According to lab measurements, Mg0.84Fe0.16SiO3 (orthorhombic (bronzite)) has a density of 3335 kg/m³.